CsGaSnS4 (β, cubic) by measurement -> density 3.747 g/cm³
SrF2(HF)2.5 by measurement -> density 3.068 g/cm³
WC (theoretical full density, 298 K) by measurement -> density 15.7 g/cm³
Ni2SiO4 (Pnma, olivine, 298 K) by measurement -> density 4.923 g/cm³